Laboratory data

composition	Pockels coefficient (measured) [pm/V]
LiNbO3 (R3c, at 633 nm, lithium niobate type, r22, unclamped)	7
NH4H2PO4 (at 550 nm, r41, 298 K)	23.76
LiNbO3 (r22 = -r12 = -r61)	3.4
Ba0.7Sr0.3TiO3 (film, effective coefficient r_c)	125
Bi12SiO20 (I23, at 633 nm, r41)	5
GaAs (at 1560 nm)	1.6
KH2PO4 (point group -42m, r63, clamped)	9.7
LiNbO3 (at 633 nm, r33, clamped and unclamped equal, absolute value, congruent, 1.5 mol% ZrO2)	28.8
GaAs (298 K)	1.6
KNbO3 (perovskite, orthorhombic mm2, r33)	64
ZnSe (at 10600 nm, r41 = r52 = r63, low frequency, cubic)	2.2
LiNbO3 (at 633 nm, r51, unclamped)	32.6
CuGaS2 (I-42d, at 1150 nm, r41, 298 K)	1.9
LiNbO3 (r33, congruent composition)	30.8
GaAs (r41, at 1.0-1.7 um, 298 K)	1.6
LiTaO3 (at 633 nm, trigonal 3m, r33, clamped)	33
ZnS (F-43m, at 600 nm, sphalerite, r41, unclamped)	2.1
NH4H2PO4 (r41, sign not determined)	24.5
Ba0.8Na0.4Nb2O6 (at 633 nm, orthorhombic (mm2), r23, clamped)	8.2
GaAs (F-43m, at 3390 nm, zincblende, r41)	1.6
CdTe (at 3390 nm, cubic, r41)	6.8
GaAs (at 10600 nm, cubic -43m, r41, unclamped (low frequency))	1.6
Bi12SiO20 (at 488 nm, r41)	4.52
BaTiO3 (r33)	97
LiTaO3 (r33, 303 K)	30.3
RbH2PO4 (at 633 nm, r63)	12.5
LiNbO3 (at 633 nm, r22, constant stress, congruent composition)	6.54
LiNbO3 (rhombohedral, 3m, r22, clamped)	3.4
KH2AsO4 (at 546 nm, tetragonal, r41, unclamped)	12.5
HgS (at 630 nm, trigonal, class 32, r11)	3.1
GaAs (at 1000 nm, r41)	1
BaTiO3 (at 632.8 nm, 4mm, r33, unclamped)	105